Experimental results

- SrCl2 (smoothed values, cast specimen, 900 K): linear thermal expansion coefficient (experimental) 43 10⁻⁶/K
- MgO (ceramic, periclase, mean, sintered, fairly high purity, 273 to 2073 K): linear thermal expansion coefficient (experimental) 16 10⁻⁶/K
- KAlSi3O8 (orthoclase, from measured principal values, along c, 298 K): linear thermal expansion coefficient (experimental) -1.5 10⁻⁶/K
- TiO2: linear thermal expansion coefficient (experimental) 7.5 10⁻⁶/K
- SiC (ceramic, density 3.1 g/cm3, 298 to 1373 K): linear thermal expansion coefficient (experimental) 4 10⁻⁶/K
- Re (along c, 150 K): linear thermal expansion coefficient (experimental) 3.9 10⁻⁶/K
- MgTi1.6Zr0.4O5 (pseudobrookite, Cmcm setting, along a, 293 to 793 K): linear thermal expansion coefficient (experimental) 2.1 10⁻⁶/K
- Xe (solid, 75 K): linear thermal expansion coefficient (experimental) 220 10⁻⁶/K
- HgI2 (α (red, tetragonal), along c): linear thermal expansion coefficient (experimental) 54 10⁻⁶/K
- Nb (291 to 673 K): linear thermal expansion coefficient (experimental) 7.4 10⁻⁶/K
- LiF: linear thermal expansion coefficient (experimental) 34 10⁻⁶/K
- Ge (polycrystal, 503 to 723 K): linear thermal expansion coefficient (experimental) 7.3 10⁻⁶/K
- Co (293 to 373 K): linear thermal expansion coefficient (experimental) 13 10⁻⁶/K
- HfC (ceramic): linear thermal expansion coefficient (experimental) 7.5 10⁻⁶/K
- Ge (99 K): linear thermal expansion coefficient (experimental) 2 10⁻⁶/K
- NdBa0.5Sr0.5Co2O5.3 (P4/mmm, ceramic, tetragonal double perovskite, mean, in air, 308 to 473 K): linear thermal expansion coefficient (experimental) 17 10⁻⁶/K